Experimental results

| compound | refractive index, experimental |
|---|---|
| ZnS (at 400 nm, uniaxial crystal, in the basal plane) | 2.56 |
| CoSO4(H2O) (at 589 nm, greatest principal value) | 1.683 |
| Al2(PO4)(VO4)(H2O)8 (P2/m, at 589 nm, schoderite, least principal value) | 1.542 |
| LaAlO3 (at 611 nm) | 2 |
| Al2SiO4F2 (at 589 nm, topaz, colorless gem) | 1.62 |
| Mg7Fe2Si4O16F2 (at 589 nm, clinohumite, middle principal value) | 1.673 |
| CaMgSiO4 (at 589 nm, monticellite, least principal value) | 1.647 |
| Fe2(SO4)2(OH)2(H2O)7 (at 589 nm, hohmannite, Knoxville sample, least principal value) | 1.553 |
| InP (F-43m, at 1000 nm, zinc-blende) | 3.33 |
| K4MnCl6 (at 589 nm) | 1.59 |
| DyCl3(H2O)6 (at 589.3 nm, monoclinic, middle principal value) | 1.58 |
| Na2Ca2Si3O9 (unspecified visible light, greatest principal value) | 1.599 |
| Ti (at 632.8 nm, 298 K) | 2.7039 |
| CaMnFe(PO4)2(OH)(H2O)2 (Pbca, at 589 nm, wilhelmvierlingite, least principal value) | 1.637 |
| SrPd(CN)4(H2O)5 (at 589 nm, least principal value) | 1.495 |
| LiNbO3 | 2.2 |